SiO2 (quartz, X cut) by measurement -> piezoelectric coefficient e11 0.176 C/m²
SiO2 (α-quartz, left-handed) by measurement -> piezoelectric coefficient e11 0.171 C/m²
Te (low-frequency value, at about 30 kHz) by measurement -> piezoelectric coefficient e11 0.84 C/m²
La3Ga5SiO14 (langasite) by measurement -> piezoelectric coefficient e11 -0.44 C/m²
SiO2 (quartz, normal strain, longitudinal effect) by measurement -> piezoelectric coefficient e11 0.17 C/m²
La3Ga5SiO14 (langasite) by measurement -> piezoelectric coefficient e11 -0.405 C/m²
La3Ga5.5Nb0.5O14 by measurement -> piezoelectric coefficient e11 0.44 C/m²